## Ag2HgI4 (α, for Hg, 400 K)
Lab-measured results
diffusion coefficient: 5e-08 cm²/s

## Fe (initial concentration 35 at% Si, for Si, 1423 K)
Lab-measured results
diffusion coefficient: 1.45e-08 cm²/s

## AgCl (interdiffusion, for Na, 511 K)
Lab-measured results
diffusion coefficient: 4.1e-11 cm²/s

## Pr1.9(Ni0.75Cu0.25)0.95Ga0.05O4 (K2NiF4 type, tracer diffusion, 0.2 bar O2, oxygen-excess, for O, 973 K)
Lab-measured results
diffusion coefficient: 2e-06 cm²/s

## Al2O3 (ruby, doped with 0.5 mass% Cr, for Cr, 1573 K)
Lab-measured results
diffusion coefficient: 3.24e-13 cm²/s

## Ti (for C, 1009 K)
Lab-measured results
diffusion coefficient: 2e-09 cm²/s

## Au (chemical diffusion from pure Cu, for Cu, 889 K)
Lab-measured results
diffusion coefficient: 2.2e-10 cm²/s

## Al (interdiffusion from Cu-Al eutectic, for Cu, 713 K)
Lab-measured results
diffusion coefficient: 5e-11 cm²/s

## UO2 (effective, from in-pile release analysis, for Kr, 1724 K)
Lab-measured results
diffusion coefficient: 3.2e-14 cm²/s

## Cr0.42Fe0.58 (α, interdiffusion, for Cr-Fe, 1523 K)
Lab-measured results
diffusion coefficient: 5.6e-09 cm²/s

## Si (intrinsic, for Sb, 1465 K)
Lab-measured results
diffusion coefficient: 2.8e-13 cm²/s

## GaAs (for Hg, 1373 K)
Lab-measured results
diffusion coefficient: 5e-14 cm²/s

## Si (for P, 1573 K)
Lab-measured results
diffusion coefficient: 1.6e-11 cm²/s

## Fe (Fm-3m, γ (fcc), for Mn, 1373 K)
Lab-measured results
diffusion coefficient: 2e-11 cm²/s

## Si (for B, 1473 K)
Lab-measured results
diffusion coefficient: 3e-12 cm²/s

## Ag0.95Cd0.05 (for Cd, 1173 K)
Lab-measured results
diffusion coefficient: 6.1e-09 cm²/s

## SiO2 (amorphous, vitreous silica, for Ag, 1273 K)
Lab-measured results
diffusion coefficient: 7e-07 cm²/s

## Si (extrinsic n-type, doped with 1E20 cm-3 P, for Co, 1073 K)
Lab-measured results
diffusion coefficient: 1.2e-07 cm²/s

## Al2O3 (polycrystal, MgO-saturated, oxygen fugacity about 1e4 Pa, for Al, 1623 K)
Lab-measured results
diffusion coefficient: 3.8e-14 cm²/s

## Fe (from pure Sn, for Sn, 1223 K)
Lab-measured results
diffusion coefficient: 9.7e-10 cm²/s

## Co0.937Fe2.063O4 (spinel, self-diffusion, for Co, 1453 K)
Lab-measured results
diffusion coefficient: 1.1e-10 cm²/s

## Ti0.9611Mo0.0271Zr0.0118 (Im-3m, bcc, ternary interdiffusion, main coefficient MoMo, Ti as solvent, for Mo, 1373 K)
Lab-measured results
diffusion coefficient: 9.96e-10 cm²/s

## Zr (α, for Ni, 1023 K)
Lab-measured results
diffusion coefficient: 4e-07 cm²/s

## SrFe0.2Co0.8O3 (perovskite, oxygen vacancy diffusion coefficient, not tracer; oxygen-deficient, for O, 1143 K)
Lab-measured results
diffusion coefficient: 5e-06 cm²/s

## Al2S3 (self-diffusion, for Al, 873 K)
Lab-measured results
diffusion coefficient: 1e-13 cm²/s

## Fe (α, for H, 373 K)
Lab-measured results
diffusion coefficient: 4.4e-05 cm²/s

## SiC (P63mc, 4H, effective diffusion coefficient, for N, 2723 K)
Lab-measured results
diffusion coefficient: 5e-12 cm²/s

## Ag0.85Pd0.15 (partial (intrinsic) coefficient in chemical gradient, for Ag, 898 K)
Lab-measured results
diffusion coefficient: 2.63e-12 cm²/s

## CdS (approximate value, for Cl, 1073 K)
Lab-measured results
diffusion coefficient: 3e-10 cm²/s

## Co (for Co, 1523 K)
Lab-measured results
diffusion coefficient: 9.18e-11 cm²/s

## La0.80Sr0.20CoO3 (perovskite, tracer D*, pO2 1 atm, for O, 1073 K)
Lab-measured results
diffusion coefficient: 9.87e-10 cm²/s

## Ni (volume diffusion, for Au, 1273 K)
Lab-measured results
diffusion coefficient: 4.5e-11 cm²/s